Experimental results

## Sm2O3 (O 1s, average of database entries, for O)
Measured results
core-level binding energy: 530.4 eV

## CsI (4d3/2, for I)
Measured results
core-level binding energy: 50.6 eV

## MoO3 (film, hexagonal h-MoO3, O 1s, C 1s reference at 284.6 eV, for O)
Measured results
core-level binding energy: 530.31 eV

## Ti (2p3/2, for Ti)
Measured results
core-level binding energy: 454.7 eV

## LiNi0.4Mn0.4Co0.2O2 (R-3m, powder, alpha-NaFeO2 type, 2p1/2, referenced to C 1s at 284.8 eV, for Mn)
Measured results
core-level binding energy: 654.1 eV

## FeCl2 (2p3/2, for Fe)
Measured results
core-level binding energy: 709.8 eV

## CeCO3F (bastnaesite, O 1s, survey scan; natural La-bearing mineral, for O)
Measured results
core-level binding energy: 531.42 eV

## GaAs ((110) face, 3d, relative to valence band maximum, corrected for surface shift to bulk, for As)
Measured results
core-level binding energy: 40.74 eV

## Sc2O3 (1s, referenced to C 1s at 285.0 eV, for O)
Measured results
core-level binding energy: 530.3 eV

## GeO2 (O 1s, referenced to adventitious C 1s at 284.6 eV, for O)
Measured results
core-level binding energy: 531.3 eV

## Na2SnO3 (3d5/2, for Sn)
Measured results
core-level binding energy: 487.2 eV

## KCa2Nb3O10 (powder, 2p1/2, C 1s reference at 285 eV, for Ca)
Measured results
core-level binding energy: 349.9 eV